| compound | density [g/cm³], experimental |
|---|---|
| Pr2Si2O7 (P21/c, powder, type G (pseudo-orthorhombic, P21/n), 293 K) | 4.86 |
| Tl4SnS4 | 6.9 |
| Pt0.9078Ru0.0922 | 20.7 |
| TiC (298 K) | 4.94 |
| MgSiO3 | 3.28 |
| ReBe22 | 3.304 |
| AlO(OH) (boehmite, typical value for natural mineral) | 3.03 |
| Ti (given as relative density) | 4.5 |